Measured properties

ZrSiO4 (I41/amd, zircon, 1273 K) by measurement -> thermal conductivity 4.18 W/(m K)
In (from smoothed fit to data, 200 K) by measurement -> thermal conductivity 89.733 W/(m K)
CsBi4Te6 (polycrystal, dense pellets, total conductivity, 298 K) by measurement -> thermal conductivity 1.5 W/(m K)
PbTe (2e+18 carriers per cm³, p-type, 194 K) by measurement -> thermal conductivity 4 W/(m K)
ZrSiO4 (zircon, 1273 K) by measurement -> thermal conductivity 4.1 W/(m K)
SiC (ceramic, densely sintered, highest reported value, 298 K) by measurement -> thermal conductivity 270 W/(m K)
(Hf0.284Zr0.284Ce0.284Y0.074Ca0.074)O2 by measurement -> thermal conductivity 1.54 W/(m K)
CuSbTe2 by measurement -> thermal conductivity 1.34 W/(m K)
LiIO3 (in the basal plane, 400 K) by measurement -> thermal conductivity 1.2 W/(m K)
TiNbAlC (211 MAX phase, 300 K) by measurement -> thermal conductivity 17 W/(m K)
Bi (polycrystal, 80 K) by measurement -> thermal conductivity 20.3 W/(m K)
U (273 K) by measurement -> thermal conductivity 25.67 W/(m K)